With a bandgap of 2.7 eV, Hg3Te2Br2 is a semiconductor.

For AgTe, the bandgap is about 0.73 eV.